## FeCr2O4 (spinel)
Lab-measured results
unit cell: a = 8.377 Å

## SrBa8(BN2)6 (cubic)
Lab-measured results
unit cell: a = 7.913 Å

## CdSb2O6 (PbSb2O6 type)
Lab-measured results
unit cell: a = 5.231 Å, c = 4.787 Å

## La0.9Sr0.1Ga0.8Mg0.2O3 (orthorhombic, oxygen-deficient, O3-delta; sample contained LaSrGa3O7 impurity, 298 K)
Lab-measured results
unit cell: a = 5.506 Å, b = 7.824 Å, c = 5.539 Å

## Na6Ca2Al6Si6O24(SO4)2 (hauyne)
Lab-measured results
unit cell: a = 9.1 Å

## (La0.7Sr0.3)0.9Co0.3Mn0.7O3 (powder, rhombohedral perovskite, hexagonal axes, oxygen content 3-delta)
Lab-measured results
unit cell: a = 5.431 Å, c = 13.27 Å

## AsSI (monoclinic)
Lab-measured results
unit cell: a = 8.61 Å, b = 4.22 Å, c = 9.95 Å

## Mg2(PO4)F (wagnerite)
Lab-measured results
unit cell: a = 11.945 Å, b = 12.717 Å, c = 9.7 Å

## MoBe22 (Fd-3m, ReBe22 type)
Lab-measured results
unit cell: a = 11.64 Å

## BaTiO3 (orthorhombic, just below the 4 C transition, pseudocubic cell, 277 K)
Lab-measured results
unit cell: b = 3.986 Å

## UNiAl (P-62m, Fe2P type, along c)
Lab-measured results
unit cell: c = 4.035 Å

## NbSe2Cl2 (monoclinic)
Lab-measured results
unit cell: a = 6.65 Å, b = 11.44 Å, c = 6.96 Å